Reported measurements

[experimental] Al2O3 (ceramic, >99.8% pure, grain size 1.75 um): Vickers hardness = 20 GPa
[experimental] WB (approximate, loads above 3 N): Vickers hardness = 20 GPa
[experimental] Al2O3 (ceramic, 99% Al2O3, density 3.8 g/cm3): Vickers hardness = 16 GPa
[experimental] Si (Fd-3m, (111) face, diamond cubic, softer of two indenter orientations 45 deg apart): Vickers hardness = 12 GPa